Measured properties

PbI2 (film, I 3d main line, film on TiO2, for I) by measurement -> core-level binding energy 619.8 eV
Pb (5p3/2, for Pb) by measurement -> core-level binding energy 83.2 eV
Ta (4s, for Ta) by measurement -> core-level binding energy 563 eV
SiO2 (amorphous, film, Si 2p, APCVD film, N2 plasma treated surface (about 3 at.% N), for Si) by measurement -> core-level binding energy 103.9 eV
La2O3 (3d5/2, C 1s set at 284.9 eV, for La) by measurement -> core-level binding energy 834 eV
As2O3 (2p1/2, for As) by measurement -> core-level binding energy 1363 eV
In (4d3/2, for In) by measurement -> core-level binding energy 17.26 eV
Ga2O3 (film, β, 3d, for Ga) by measurement -> core-level binding energy 21.4 eV
Ni (2p1/2, for Ni) by measurement -> core-level binding energy 869.5 eV
SiC (6H, Si 2p, under epitaxial graphene, for Si) by measurement -> core-level binding energy 100.6 eV
TiO2 (film, Ti 2p; passive film on Ti and Ti alloys after NaCl exposure, for Ti) by measurement -> core-level binding energy 458.6 eV
Gd (5p, doublet not resolved, for Gd) by measurement -> core-level binding energy 21 eV
Ta2O5 (film, 4f7/2, FCAD film, C 1s at 285 eV, for Ta) by measurement -> core-level binding energy 26 eV
BiVO4 (film, 2p3/2, mixed monoclinic and tetragonal film, for V) by measurement -> core-level binding energy 515.9 eV
WO2 (O 1s, average of database entries, for O) by measurement -> core-level binding energy 530.7 eV
K3FeF6 (3p, for Fe) by measurement -> core-level binding energy 57.7 eV